Experimental results

formula, source, unit cell
"MnTiO3 (II, 298 K)", measured, "a = 5.205 Å, c = 13.699 Å"
"Ag3Pb2Sb3S8 (diaphorite, monoclinic)", measured, a = 15.86 Å
"FeNb2O6 (columbite, natural mineral)", measured, "a = 5.74 Å, c = 5.09 Å"
"Ba7.96Ga16.25Sn29.37Sb0.38 (I-43m, type-VIII clathrate, Sn flux, 300 K)", measured, a = 11.586 Å
Na3Al0.5V0.5P3O9N (cubic), measured, a = 9.33 Å
"AlP (F-43m, zincblende)", measured, a = 5.464 Å
"Mg6.85Fe0.14Si2O8(OH)6 (P63, phase A, hexagonal)", measured, "a = 7.868 Å, c = 9.577 Å"
"Na1.81FeFe(CN)6 (monoclinic, contains 12 wt% water)", measured, "a = 10.43 Å, b = 7.51 Å, c = 7.27 Å"